Laboratory data

Tl3InCl6 | lab-measured | melting point 480 °C
Cs (Im-3m, bcc) | lab-measured | melting point 28 °C
NiCl2 | lab-measured | melting point 1010 °C
OsO4 (white) | lab-measured | melting point 41.8 °C
MgBr2 (P-3m1, CdI2 type) | lab-measured | melting point 711 °C
ZrF4 | lab-measured | melting point 910 °C
AlCl3 (hexagonal) | lab-measured | melting point 192.6 °C
Rb2Si4O9 | lab-measured | melting point 870 °C
MgFe2O4 (Fd-3m, spinel, incongruent, in air) | lab-measured | melting point 1713 °C
P4O6 | lab-measured | melting point 23.7 °C
SbCl3 | lab-measured | melting point 73 °C
Fe2Si | lab-measured | melting point 1212.4 °C
ErBr3 (R-3, FeCl3 type) | lab-measured | melting point 950 °C
Ca3B2O6 | lab-measured | melting point 1487 °C
Rb (body-centered cubic) | lab-measured | melting point 38.6 °C
Tb | lab-measured | melting point 1359 °C